Measured properties

[measured] KH2PO4 (along a, 319 K): thermal conductivity = 1.34 W/(m K)
[measured] Bi0.5Sb1.5Te3 (lattice part, nanostructured bulk, 473 K): thermal conductivity = 0.35 W/(m K)
[measured] AlN (ceramic, sintered 96 h at 1900 C with Y2O3, grain boundary phase eliminated, 0.04 wt% O, 293 K): thermal conductivity = 266 W/(m K)
[measured] U (α, 373 K): thermal conductivity = 29.8 W/(m K)
[measured] Fe (film, electroplated): thermal conductivity = 79.5 W/(m K)
[measured] Ni0.78Cr0.22 (approximate, alloy composition given in wt%, 273 K): thermal conductivity = 12 W/(m K)
[measured] ZrO2 (ceramic, 1773 K): thermal conductivity = 2.5 W/(m K)
[measured] Ti3SiC2 (ceramic, approximate typical value): thermal conductivity = 43 W/(m K)
[measured] Sr0.9La0.1TiO3 (polycrystal, 750 K): thermal conductivity = 3 W/(m K)
[measured] Pb (473 K): thermal conductivity = 32.8 W/(m K)
[measured] (Hf0.284Zr0.284Ce0.284Y0.074Ca0.074)O2: thermal conductivity = 1.54 W/(m K)
[measured] Si3N4 (ceramic, hot pressed, 0.1% open porosity): thermal conductivity = 25 W/(m K)